Values from experiment

formula & method & elastic constant C44 [GPa] \\
\hline
TlCl (cubic, 298 K) & experiment & 7.69 \\
Al67Cu20Fe7Ru6 (icosahedral quasicrystal, 298 K) & experiment & 57.9 \\
Sn (I41/amd, white, 288 K) & experiment & 21.93 \\
Tl (hexagonal, 298 K) & experiment & 7.3 \\
KB5O8(H2O)4 (orthorhombic, 293 K) & experiment & 16.4 \\
Ta (adiabatic, 298 K) & experiment & 81.8 \\
Pb (Fm-3m, fcc, 501 K) & experiment & 11.87 \\
CaMoO4 (tetragonal 4/m) & experiment & 36.9 \\